[experimental] KCl0.985Br0.015 (5.2 K): thermal conductivity = 1.8 W/(cm K)
[experimental] Sn (purity at least 99.9%, 7 K): thermal conductivity = 52 W/(cm K)